Experimental results

Researchers measured NbC0.97 (Fm-3m, B1, disordered) and found that its superconducting temperature is 9.8 K.
When Bi4Sr3Ca2.9Tm0.1Cu4O16 (ceramic, Bi 2212, nominal composition) is measured, the superconducting temperature is 83 K.
When Bi2Sr2CaCu2O8 (2212, ideal formula) is measured, the superconducting temperature is 90 K.
Researchers measured SmBaSrCu3O7 (maximum value) and found that its superconducting temperature is 84 K.
Researchers measured YBa2Cu3O6.97 (ceramic, onset of transition) and found that its superconducting temperature is 93 K.
Researchers measured Pb0.71Bi0.29 (P63/mmc, film, hcp ε) and found that its superconducting temperature is 8.4 K.
Researchers measured Pt0.5W0.5 and found that its superconducting temperature is 1.45 K.
When YBa2Cu3O7 (ceramic, orthorhombic, resistive midpoint, nominal oxygen content) is measured, the superconducting temperature is 92 K.
Researchers measured Co0.03Au0.06Rh0.23Ir0.24Pd0.16Pt0.28Te2 (1T-NiTe2 type) and found that its superconducting temperature is 2.5 K.
When YbBa2Cu3O7 (oxygen content approximate) is measured, the superconducting temperature is 87 K.
Researchers measured Y(Ba0.9Sr0.1)2Cu3O7 (ceramic, 123 type, resistive midpoint, oxygen content 7-y) and found that its superconducting temperature is 87 K.
Researchers measured Nb3Ge (Pm-3n, A-15, approximate; equilibrium Nb-rich off-stoichiometric phase, about 14-18 at.% Ge) and found that its superconducting temperature is 6 K.